Laboratory data

In the laboratory, C (polycrystal, graphite, pyrolytic graphite, highly oriented, processed below 2500 C, in the basal plane, 978 K) shows a thermal conductivity of 155 W/(m K).

According to lab measurements, Al2O3 (ceramic, approximate, pure alumina, 298 K) has a thermal conductivity of 30 W/(m K).

In the laboratory, SiC (ceramic, 2 wt% Be2C additive, 2% porosity, 298 K) shows a thermal conductivity of 260 W/(m K).

In the laboratory, Ni (800 K) shows a thermal conductivity of 62.2 W/(m K).

In the laboratory, Li (sample not very pure, 273 K) shows a thermal conductivity of 71.1 W/(m K).

According to lab measurements, W (1800 K) has a thermal conductivity of 105 W/(m K).

In the laboratory, Ba(OH)2(H2O)8 (296 K) shows a thermal conductivity of 1.225 W/(m K).

In the laboratory, Fe3O4 (magnetite, 673 K) shows a thermal conductivity of 4 W/(m K).

In the laboratory, Al2O3 (ceramic, alumina) shows a thermal conductivity of 37 W/(m K).

In the laboratory, AlN (ceramic, typical value, package substrate ceramic) shows a thermal conductivity of 200 W/(m K).

According to lab measurements, Si3N4 (ceramic, hot-pressed 1800 °C, perpendicular to pressing direction, 3.5 wt% Y2O3 additive, 298 K) has a thermal conductivity of 93 W/(m K).

In the laboratory, CdTe shows a thermal conductivity of 7.49 W/(m K).